By experiment, one obtains for CaF2 (Fm-3m, fluorite, Hill average of single-crystal constants, 298 K) a shear modulus of 42.74 GPa.
Measurements on Sc (298 K) yield a shear modulus of 29.4 GPa.
By experiment, one obtains for Zr a shear modulus of 34.3 GPa.
By experiment, one obtains for Mg1.86Fe0.14SiO4 (Pnma, polycrystal, olivine) a shear modulus of 79.1 GPa.